Another example is Li₂HgSnSe₄, with a forbidden gap of 1.93 eV.

What is the forbidden gap of Hg₃K? It has none, as it is a metal.